## ZrO2 (ceramic, monoclinic, volume diffusion in crystallites, undoped, 300 nm grains, for O, 723 to 1223 K)
Experimental results
diffusion prefactor D0: 0.0025 cm²/s